Values from experiment

In the laboratory, Re shows a Young's modulus of 470 GPa. In the laboratory, Be (polycrystal, hot-pressed mirror blank) shows a Young's modulus of 287 GPa.